Experiments find that Yb0.01Y0.99Al3(BO3)4 (along c, 298 to 573 K) has a linear thermal expansion coefficient of 8.1 10⁻⁶/K. Experiments find that AsS10 (amorphous) has a linear thermal expansion coefficient of 72 10⁻⁶/K. Experiment gives BeO (P63mc, ceramic, wurtzite) a linear thermal expansion coefficient of 9 10⁻⁶/K. Experiments find that U (α, along a, 298 K) has a linear thermal expansion coefficient of 21 10⁻⁶/K. Experiment gives CrOCl (along c, 78 to 300 K) a linear thermal expansion coefficient of 5 10⁻⁶/K. Experiment gives Al0.8Ga0.2PO4 (low cristobalite, orthorhombic, mean below transition to cubic phase, along a) a linear thermal expansion coefficient of 23 10⁻⁶/K. Experiment gives GaAs (12 K) a linear thermal expansion coefficient of 0.001 10⁻⁶/K. Experiment gives CaCO3 (R-3c, calcite, along c, 273 to 353 K) a linear thermal expansion coefficient of 26 10⁻⁶/K.